Experimental results

- NaAuCl4(H2O)2 (from Mössbauer recoilless fraction relative to bulk Au foil): Debye temperature (lab-measured) 120 K
- Si (295 K): Debye temperature (lab-measured) 700 K
- Nb0.75Zr0.25: Debye temperature (lab-measured) 253 K
- KI (Fm-3m, NaCl type, calorimetric): Debye temperature (lab-measured) 156 K
- Ag (from sound velocities, elastic): Debye temperature (lab-measured) 214 K
- Au (calorimetric): Debye temperature (lab-measured) 169 K
- CaO (Fm-3m, rock salt, from elastic constants, Hill average, elastic, 298 K): Debye temperature (lab-measured) 675 K
- Y3Fe5O12 (garnet): Debye temperature (lab-measured) 562 K
- Ge (calorimetric): Debye temperature (lab-measured) 363 K
- Xe (solid, low-temperature limit, approximate): Debye temperature (lab-measured) 64 K
- GeTe (from liquid-helium-range heat capacity, calorimetric): Debye temperature (lab-measured) 166 K
- CuInS2 (I-42d, chalcopyrite, 0 K value, calorimetric): Debye temperature (lab-measured) 273 K
- Be (low-temperature limit, calorimetric): Debye temperature (lab-measured) 1440 K
- Cs (Im-3m, bcc): Debye temperature (lab-measured) 40 K
- Al2O3: Debye temperature (lab-measured) 923 K
- C (diamond, calorimetric): Debye temperature (lab-measured) 2200 K
- Cd (P63/mmc, hcp): Debye temperature (lab-measured) 210 K
- Zn (effective value from Lamb-Mössbauer factor, Debye model, 4.2 K): Debye temperature (lab-measured) 258 K
- Si (high purity, 280 K): Debye temperature (lab-measured) 645 K
- ZnTe (F-43m, sphalerite): Debye temperature (lab-measured) 223 K
- Zr (limit T to 0 K, calorimetric): Debye temperature (lab-measured) 290 K
- Ta (low-temperature limit, calorimetric, 0 K): Debye temperature (lab-measured) 240 K
- Na (Bloch-Grüneisen characteristic temperature from resistivity fit, resistivity): Debye temperature (lab-measured) 202 K
- RbBr (Fm-3m, NaCl structure, near 0 K, calorimetric, 0 K): Debye temperature (lab-measured) 131 K
- Mg (Debye fit to heat capacity where Cv is about half the Dulong-Petit value, calorimetric): Debye temperature (lab-measured) 318 K
- Fe2SiO4 (derived from measured elastic moduli at T, elastic, 300 K): Debye temperature (lab-measured) 511 K
- Ti0.75Nb0.25H1.94 (powder, dihydride, calorimetric): Debye temperature (lab-measured) 291 K
- PbSe (Fm-3m, rock-salt, 300 K): Debye temperature (lab-measured) 160 K
- AgCl (for T near half the Debye temperature, calorimetric): Debye temperature (lab-measured) 180 K
- MgO (Fm-3m, periclase, from room-temperature mean sound velocity, elastic): Debye temperature (lab-measured) 936 K
- Al (diffraction, 78 to 293 K): Debye temperature (lab-measured) 405 K
- Zr (measured at about half the Debye temperature): Debye temperature (lab-measured) 291 K